Experimental results

compound, source, density [g/cm³]
Cu(NH3)6Cl2 (298 K), measured, 1.48
Pb3O4 (given as specific gravity), measured, 9.1
Al2F2SiO4 (topaz), measured, 3.563
Cu5LuS4 (hexagonal), measured, 5.6
"Bi (pressed, 288 K)", measured, 9.8
LuF3 (orthorhombic), measured, 8.33
Gd3Ga5O12, measured, 7.1
"NiO (Fm-3m, halite)", measured, 6.85
"K2SiF6 (Fm-3m, hieratite, from unit cell)", measured, 2.719
"Zn (rolled, from specific gravity)", measured, 7.15
"SrHgGeSe4 (orthorhombic, calculated from the unit cell, 153 K)", measured, 5.814
AuSb2 (aurostibnite), measured, 9.9
MnS (β), measured, 3.3
Cu2GeSe3, measured, 5.57
TbB6, measured, 5.39
"PbSO4 (Pnma, anglesite, calculated from X-ray cell)", measured, 6.36
"C (P63/mmc, graphite, theoretical (X-ray) density)", measured, 2.25
Y4GeO8, measured, 5.1
"Cs3Bi (Fd-3m, cubic, calculated from crystal structure)", measured, 5.01
"CuFeS2 (I-42d, chalcopyrite, approximate specific gravity of mineral)", measured, 4.2
"La3GeSb0.31Se7 (hexagonal, calculated from X-ray cell)", measured, 5.86
SnO2 (cassiterite), measured, 6.95
NaCa5Al10Si3P5O36(H3O2)6(H2O)8 (viseite), measured, 2.2
NiO, measured, 6.84
"NaAlSi2O6(H2O) (analcite, 298 K)", measured, 2.258
Li2Al2Si4O12 (beta-spodumene), measured, 2.35
"AgI (β, iodargyrite)", measured, 5.69
"Pb0.65Mn2.85Ga3S8 (hexagonal, calculated from X-ray cell)", measured, 4.149
Sc2Te3, measured, 5.29
"MgSiF6(H2O)6 (R-3, I6_1 type)", measured, 1.78
"Fe2O3 (R-3c, α-Al2O3 type (trigonal), X-ray density)", measured, 5.274
Sm, measured, 7.518